Reported measurements

- Eu0.63Co1.5Fe2.5Sb12 (Im-3, filled skutterudite, lattice part, 298 K): thermal conductivity (experimental) 1.1 W/(m K)
- TiCoSb (half-Heusler, lattice part, undoped, 298 K): thermal conductivity (experimental) 19 W/(m K)
- Al (477.59 K): thermal conductivity (experimental) 249.26 W/(m K)
- Bi (rhombohedral, 293 K): thermal conductivity (experimental) 8.31 W/(m K)
- Cu (polycrystal, pure, soft drawn, 103 K): thermal conductivity (experimental) 467 W/(m K)
- Cd (in the basal plane, 298 K): thermal conductivity (experimental) 103.6 W/(m K)
- SnO2 (ceramic, dense, fine-grained, typical value, 1273 K): thermal conductivity (experimental) 6 W/(m K)
- Cu2Te (polycrystal, spark plasma sintered, approximate, 600 K): thermal conductivity (experimental) 1.2 W/(m K)
- Mo (99.9% pure, wrought, 373 K): thermal conductivity (experimental) 146 W/(m K)
- Mo (mean over 0-100 C, 273 to 373 K): thermal conductivity (experimental) 137 W/(m K)
- Zn (pure, 173.15 K): thermal conductivity (experimental) 115.14 W/(m K)
- Mg2Si0.2Ge0.1Sn0.7 (lattice part, approximate, 298 K): thermal conductivity (experimental) 1.8 W/(m K)
- FeOOH (polycrystal, goethite, 298 K): thermal conductivity (experimental) 2.91 W/(m K)
- Be (fiber, 127 um diameter): thermal conductivity (experimental) 150 W/(m K)
- SiC (ceramic, beta, sintered, about 93% dense, 298 K): thermal conductivity (experimental) 71 W/(m K)
- InSb (7e+13 carriers per cm³, n-type, 150 K): thermal conductivity (experimental) 42 W/(m K)
- Si (600 K): thermal conductivity (experimental) 61.9 W/(m K)
- CaF2 (fluorite, 300 K): thermal conductivity (experimental) 9.7 W/(m K)
- MgO (cubic, 2073 K): thermal conductivity (experimental) 8.4 W/(m K)
- La (hexagonal): thermal conductivity (experimental) 10.9 W/(m K)
- Ni0.76Al0.24 (Pm-3m, L1_2, smoothed values, 300 K): thermal conductivity (experimental) 21.37 W/(m K)
- C (monolayer, graphene, approximate, supported on amorphous SiO2, in the basal plane): thermal conductivity (experimental) 600 W/(m K)
- SiO2 (amorphous, fused quartz substrate, 298 K): thermal conductivity (experimental) 1.4 W/(m K)
- Al2O3 (ceramic, 99.5% alumina, specific gravity 3.89, 293 K): thermal conductivity (experimental) 35.6 W/(m K)
- Si3N4 (ceramic): thermal conductivity (experimental) 20.93 W/(m K)
- CrB (293 K): thermal conductivity (experimental) 20.1 W/(m K)
- NaAlSi2O6(H2O) (analcime): thermal conductivity (experimental) 1.3 W/(m K)
- GdVO4 (doped with 2% Yb, along c): thermal conductivity (experimental) 8.1 W/(m K)
- KAl3Si3O10(OH)2 (polycrystal, muscovite, 298 K): thermal conductivity (experimental) 2.32 W/(m K)
- Tb (polycrystal, 300 K): thermal conductivity (experimental) 11 W/(m K)
- Be (polycrystal, commercial sheet): thermal conductivity (experimental) 179 W/(m K)
- Al2O3 (600 K): thermal conductivity (experimental) 18.9 W/(m K)